ZnO (bulk) | lab-measured | density 5.61 g/cm³
Cu3AsS4 (enargite, specific gravity) | lab-measured | density 4.4 g/cm³
Zn (printed as specific gravity) | lab-measured | density 7.133 g/cm³
NbO2 (tetragonal, 293 K) | lab-measured | density 5.9 g/cm³
Lu (hcp, 298 K) | lab-measured | density 9.842 g/cm³
MnY4S7 (C2/m, monoclinic, Y5S7 type) | lab-measured | density 4 g/cm³
Al2(PO4)(SO4)(OH)(H2O)9 (sanjuanite) | lab-measured | density 1.94 g/cm³
TlNdTe2 (R-3m, α-NaFeO2 type) | lab-measured | density 6.9 g/cm³
CaFe3Si2O8(OH) (Pnma, ilvaite) | lab-measured | density 4.1 g/cm³
CsICl4 (263 K) | lab-measured | density 3.374 g/cm³
Ca2Al2SiO7 (P-421m, melilite, calculated from unit cell) | lab-measured | density 3.006 g/cm³
EuEr2S4 (I-43d, Th3P4 type) | lab-measured | density 6.84 g/cm³
PbO (litharge) | lab-measured | density 9.13 g/cm³
TiC (cubic, theoretical) | lab-measured | density 4.92 g/cm³
UO2CO3(H2O)2 (joliotite, calculated from X-ray cell) | lab-measured | density 4.55 g/cm³
Ag0.93Cu1.07S (hexagonal (II), 373 K) | lab-measured | density 6.316 g/cm³
Na2SO4 (Fddd, thenardite) | lab-measured | density 2.659 g/cm³
MnWO4 (P2/c, ferberite type (huebnerite)) | lab-measured | density 7.265 g/cm³
Cu (polycrystal, commercial copper pipe, annealed or hard-drawn) | lab-measured | density 8.91 g/cm³
KPO3 | lab-measured | density 2.392 g/cm³
MoB | lab-measured | density 8.8 g/cm³
Pm (293 K) | lab-measured | density 7.135 g/cm³
CO2 (solid) | lab-measured | density 1.56 g/cm³
PbSO4 (298 K) | lab-measured | density 6.2 g/cm³
Zn8P12N24Te2 (calculated from X-ray cell) | lab-measured | density 4.32 g/cm³
Mg3P2 | lab-measured | density 2.1 g/cm³
Mo2C | lab-measured | density 9.18 g/cm³
Fe3(PO4)2(H2O)8 (C2/m, vivianite, specific gravity) | lab-measured | density 2.7 g/cm³
Ni (initial density of shock-compression samples) | lab-measured | density 8.87 g/cm³
FePO4(H2O)2 (Pbca, strengite, calculated from lattice constants) | lab-measured | density 2.848 g/cm³
SiC (CVD material, 298 K) | lab-measured | density 3.21 g/cm³
PbSe (Fm-3m, galenite, solid at the melting point, 1361 K) | lab-measured | density 7.57 g/cm³